{"formula": "SnS (film, orthorhombic, p-type, sulphurised Sn film)", "source": "measured", "optical gap [eV]": 1.7}